KNbO3 (at 633 nm, r13, low frequency, unclamped) by measurement -> Pockels coefficient 28 pm/V
GaN (at 633 nm, hexagonal, r33, unclamped) by measurement -> Pockels coefficient 1.91 pm/V
BaTiO3 (at 633 nm, tetragonal, r13, high frequency (clamped)) by measurement -> Pockels coefficient 8 pm/V
Ba2NaNb5O15 (at 633 nm, orthorhombic, r13, unclamped, 298 K) by measurement -> Pockels coefficient 15 pm/V
HIO3 (at 633 nm, α, r52, unclamped) by measurement -> Pockels coefficient 7 pm/V
BaTiO3 (at 546.1 nm, tetragonal, r51, unclamped, 298 K) by measurement -> Pockels coefficient 1640 pm/V
GdCa4O(BO3)3 (at 632.8 nm, r11, unclamped, 298 K) by measurement -> Pockels coefficient 0.4 pm/V
BaTiO3 (P4mm, tetragonal, r42, at 10 kHz, 299 K) by measurement -> Pockels coefficient 1640 pm/V
LiNbO3 (at 633 nm, r22 unclamped, absolute value, congruent, doped 1 mol% ZrO2, 298 K) by measurement -> Pockels coefficient 6.2 pm/V
KNbO3 (at 633 nm, r42, low frequency, unclamped) by measurement -> Pockels coefficient 380 pm/V
Ba2NaNb5O15 (at 633 nm, r33, at zero frequency) by measurement -> Pockels coefficient 48 pm/V
KNbO3 (at 632.8 nm, mm2, r23, clamped) by measurement -> Pockels coefficient 7.1 pm/V
KH2PO4 (at 546 nm, r63, unclamped) by measurement -> Pockels coefficient -10.3 pm/V
Ba0.25Sr0.75Nb2O6 (at 633 nm, tetragonal, r13, unclamped (low frequency)) by measurement -> Pockels coefficient 67 pm/V
KH2PO4 (at 633 nm, r63 (r123), unclamped, about 10 kHz) by measurement -> Pockels coefficient 10.3 pm/V
NH4H2PO4 (at 630 nm, r41) by measurement -> Pockels coefficient 23.1 pm/V
Sr0.75Ba0.25Nb2O6 (at 633 nm, tungsten bronze, r33, unclamped) by measurement -> Pockels coefficient 1300 pm/V
GaAs (at 1064.2 nm, r41, unclamped, 298 K) by measurement -> Pockels coefficient -1.17 pm/V
BaTiO3 (at 546 nm, effective rc, unclamped) by measurement -> Pockels coefficient 108 pm/V
Ba2NaNb5O15 (at 633 nm, orthorhombic mm2, r42, clamped (high frequency)) by measurement -> Pockels coefficient 75 pm/V
LiNbO3 (r42 = r51, approximate) by measurement -> Pockels coefficient 28 pm/V
LiTaO3 (at 632.8 nm, 3m, r13, unclamped, stoichiometric) by measurement -> Pockels coefficient 10.3 pm/V
HgS (at 633 nm, trigonal (32), r11, clamped) by measurement -> Pockels coefficient 3.1 pm/V
Ba0.8Na0.4Nb2O6 (at 633 nm, orthorhombic (mm2), r42, clamped) by measurement -> Pockels coefficient 79 pm/V
Pb0.92La0.08(Zr0.4Ti0.6)0.98O3 (ceramic, r_c) by measurement -> Pockels coefficient 102 pm/V
KNbO3 (perovskite, orthorhombic mm2, r13) by measurement -> Pockels coefficient 28 pm/V
LiNbO3 (r33) by measurement -> Pockels coefficient 30.9 pm/V
LiNbO3 (at 633 nm, r22 (r222), unclamped, 0.12 mol% In-doped congruent, 298 K) by measurement -> Pockels coefficient 6.4 pm/V
LiNbO3 (at 633 nm, r33, clamped and unclamped equal, absolute value, congruent, doped 2 mol% ZrO2) by measurement -> Pockels coefficient 23.5 pm/V
ZnS (r41 = r52 = r63) by measurement -> Pockels coefficient 2 pm/V
KH2PO4 (r63) by measurement -> Pockels coefficient 10.3 pm/V
GaPO4 (at 632.8 nm, alpha-quartz type, r41, unclamped, IEEE 176-1987 sign, right-handed crystal, 298 K) by measurement -> Pockels coefficient -0.62 pm/V